composition, source, activation energy of diffusion [kJ/mol]
"Al (for Au, 696 to 882 K)", experimental, 113
"Ta (D/Ta = 0.038, for D)", experimental, 15.44